Reported measurements

composition, source, refractive index
"Al(SO4)(OH)(H2O)5 (P21/c, at 589 nm, jurbanite, middle principal value)", experimental, 1.473
"ZnO (film, solar cell window layer)", experimental, 1.9
"H2O (at 589.3 nm, ice, hexagonal, along c, 268.65 to 272.15 K)", experimental, 1.3105
"KBr (at 546.1 nm, cubic, 298 K)", experimental, 1.5641
"CaMg(CO3)2 (at 589 nm, dolomite, natural crystal, along c, 290 K)", experimental, 1.5026
"Si (diamond, 300 K)", experimental, 3.4
"Pb(Zr0.52Ti0.48)O3 (film, polycrystalline, RF sputtered, target composition)", experimental, 2.36
NaTm(SO3)2(H2O) (mean refractive index), experimental, 1.582
"KNbO3 (at 632.8 nm, along b)", experimental, 2.1685
"Pt (at 10000 nm, 300 K)", experimental, 10.8
"MgF2 (at 5300 nm, in the basal plane)", experimental, 1.333
"LiNbO3 (at 2000 nm, along c)", experimental, 2.125
BP (at 589.3 nm), experimental, 2.8
"KI (at 435.8 nm, 296 K)", experimental, 1.7017
Ga0.9Al0.1As (300 K), experimental, 3.3
B2O3 (at 589 nm), experimental, 1.63
Ni (at 1000 nm), experimental, 2.63
"SiO2 (C2/c, at 589 nm, coesite, least principal value)", experimental, 1.594
"K2Mg2(SO4)3 (P213, at 589 nm, langbeinite, natural, Hall, Tyrol)", experimental, 1.5347
"SrTiO3 (at 589 nm, cubic)", experimental, 2.409
"Fe2O3 (at 589 nm, hematite, mean index)", experimental, 3.1
"Ca1.04Al2.07Si0.93O6 (at 589 nm, clinopyroxene, least principal value)", experimental, 1.709
"KAl2(PO4)2F(H2O)4 (at 589 nm, orthorhombic, middle principal value)", experimental, 1.53
"Na4Zr2(SiO4)3 (at 589 nm, along c)", experimental, 1.692